| formula | hyperfine field [kOe], experimental |
|---|---|
| NaFeF4 (for Fe, 90 K) | 379 |
| V3O7 (magnetic V sites, extrapolated to 0 K, for V, 0 K) | 204 |
| Fe0.918C0.082 (martensite, Fe without near C neighbours, for Fe, 80 K) | 361 |
| Fe2O3 (film, β, b site, for Fe, 80 K) | 410 |
| Fe3Si (body-centre (B) site, 8 Fe nearest neighbours, for Fe) | 310 |
| Er6(Fe0.5Mn0.5)23 (average effective field at 166Er, for Er, 4.2 K) | 6762 |
| Fe3.6Ni0.4N (face-center site, for Fe, 300 K) | 220 |
| Mn0.2Zn0.8Fe2O4 (B site, fitted pattern 4, in 50 kOe applied field, for Fe, 15 K) | 407 |
| EuPt2 (for Eu, 4.2 K) | 80 |
| Co2TiSn (Sn site, for Sn, 77 K) | 76 |
| Fe3O4 (powder, magnetite, spinel, B site, prepared from ferrous chloride, for Fe) | 455 |
| Yb2(SO4)3(H2O)8 (paramagnetic, slow relaxation, for Yb, 4.2 K) | 2620 |
| EuMg2 (extrapolated to 0 K, for Eu) | 161 |
| Fe3O4 (magnetite, low-temperature (below Verwey transition), octahedral Fe2+(I) site, for Fe, 78 K) | 485 |
| Zn0.256Mn0.679Fe2.066O4 (Fd-3m, ceramic, spinel, octahedral B site, sextet B0; minor oxide additives, for Fe, 298 K) | 418.8 |
| CuCr2S4 (at Sn probe atoms in the host, for Sn) | 530 |
| Co2SnV (value for 0 K, for Sn) | 8.4 |
| Th2Fe17 (6c site, for Fe, 85 K) | 313 |
| Fe5PB2 (component with 10% relative intensity, for Fe) | 182 |
| Fe5C2 (χ, site with largest field, for Fe, 298 K) | 218 |
| Ni (Co impurity in Ni host, for Co, 295 K) | 110.5 |
| Fe0.35Co0.65Cl2(H2O)2 (component I, 67% intensity, for Fe, 4.2 K) | 262 |
| MnSn2 (for Sn, 83 K) | 65 |
| Fe3O4 (magnetite, low-temperature orthorhombic form, Fe3+ on A and B sites, for Fe, 77 K) | 503 |